{"formula": "GdFe0.9Ti0.1Si", "source": "lab-measured", "Curie temperature [K]": 184.4}
{"formula": "La0.6Ca0.4MnO3 (Pnma, ceramic, orthorhombic perovskite, in 0.1 T field)", "source": "lab-measured", "Curie temperature [K]": 270}
{"formula": "Fe0.36Co0.64Si", "source": "lab-measured", "Curie temperature [K]": 23}
{"formula": "Co2MnGa (Heusler)", "source": "lab-measured", "Curie temperature [K]": 690}
{"formula": "ErRh4B4 (approximate; onset of ferromagnetic order in the superconducting state)", "source": "lab-measured", "Curie temperature [K]": 1.5}
{"formula": "Sr2FeReO6 (I4/m)", "source": "lab-measured", "Curie temperature [K]": 445}
{"formula": "CdCr2S4", "source": "lab-measured", "Curie temperature [K]": 86}
{"formula": "(Pd0.975Ag0.025)0.99Fe0.01", "source": "lab-measured", "Curie temperature [K]": 25.3}